Reported measurements

When Pu is measured, the heat of fusion is 0.676 kcal/mol.
When TeF6 (cubic) is measured, the heat of fusion is 2.1 kcal/mol.
When InP is measured, the heat of fusion is 15 kcal/mol.
When Hg2I2 is measured, the heat of fusion is 6.5 kcal/mol.
When Yb is measured, the heat of fusion is 1.83 kcal/mol.
Researchers measured Ni (Fm-3m, fcc) and found that its heat of fusion is 4.2 kcal/mol.
When Li4SiO4 is measured, the heat of fusion is 7.44 kcal/mol.
When H3PO3 is measured, the heat of fusion is 3.072 kcal/mol.
Researchers measured Ag2SO4 (I) and found that its heat of fusion is 4 kcal/mol.
When Eu is measured, the heat of fusion is 2.5 kcal/mol.
Researchers measured LiNO3 and found that its heat of fusion is 6.1 kcal/mol.
When AsCl3 is measured, the heat of fusion is 2.4 kcal/mol.